{"formula": "CuBrSr2Nb3O10 (P4/mmm, helical)", "source": "measured", "magnetic order": "antiferromagnetic"}
{"formula": "SrRuO3 (itinerant)", "source": "measured", "magnetic order": "ferromagnetic"}
{"formula": "Co3V2O8 (orthorhombic)", "source": "measured", "magnetic order": "ferromagnetic"}
{"formula": "TmFeO3 (orthorhombic distorted perovskite, Fe spins slightly canted, weak ferromagnetism)", "source": "measured", "magnetic order": "antiferromagnetic"}